{"formula": "MgCO3 (R-3c, at 589 nm, magnesite, in the basal plane)", "source": "experimental", "refractive index": 1.703}
{"formula": "PbS2O6(H2O)4 (at 486 nm, in the basal plane)", "source": "experimental", "refractive index": 1.6481}
{"formula": "Mg3BO3F3 (at 589 nm, middle principal value)", "source": "experimental", "refractive index": 1.5086}
{"formula": "CaHBO3 (at 589 nm, least principal value)", "source": "experimental", "refractive index": 1.555}
{"formula": "CsDy(SO4)2(H2O)4 (P21/c, at 665 nm, least principal value)", "source": "experimental", "refractive index": 1.532}
{"formula": "KNd(SO4)2(H2O)1 (at 589 nm, greatest principal value)", "source": "experimental", "refractive index": 1.602}
{"formula": "KAlSi3O8 (C2/m, at 589 nm, orthoclase, middle principal value)", "source": "experimental", "refractive index": 1.5202}
{"formula": "BeAl2O4 (at 500 nm, middle principal value)", "source": "experimental", "refractive index": 1.7486}